{"formula": "NiAl2O4 (Fd-3m, powder, spinel, quenched from 1273 K, for Ni)", "source": "experimental", "effective paramagnetic moment [μB]": 3.24}
{"formula": "HoRhSn (Fe2P type, for Ho)", "source": "experimental", "effective paramagnetic moment [μB]": 10.7}